Ru2Si3 (orthorhombic) is characterized by a bandgap of 1.08 eV. The bandgap of PrSi is 0 eV, as it is metallic.